B4Ir4Tm has a bandgap of 0 eV. It is a metal.

IrSi3 is metallic, so its bandgap is 0 eV.